Q: What unit cell has been measured for Co2P (C23)?
A: a = 5.65 Å, b = 6.61 Å, c = 3.51 Å.